Measured properties

| formula | ferroelectric Curie temperature [K], measured |
|---|---|
| BiFeO3 (rhombohedral perovskite, approximate) | 1100 |
| La2Ti2O7 (monoclinic) | 1770 |
| Ca3Co1.04Mn0.96O6 (magnetically induced ferroelectricity) | 16.5 |
| PbFe0.5Nb0.5O3 (perovskite, cubic to tetragonal, approximate) | 380 |
| Ba2NaNb5O15 (tungsten bronze type) | 833 |
| HBr (solid) | 89.75 |
| K3Ta2NbO9 (solid solution KTa2/3Nb1/3O3; highest of three listed transitions) | 241 |
| KTa0.6Nb0.4O3 (ceramic) | 365 |
| K3Li2Nb5O15 (K2O:Li2O:Nb2O5 = 32:24:44 mol%) | 786 |
| Pb2FeTaO6 (ceramic) | 243 |
| Ag0.88Li0.12TaO3 (ceramic) | 258 |
| Ni3B7O13I (boracite, first-order, cubic to orthorhombic Pca2_1 on cooling) | 68 |